Measured properties

Task: give the experimental result for La3Ga5SiO14 (langasite).
Answer: piezoelectric coefficient e11 -0.402 C/m²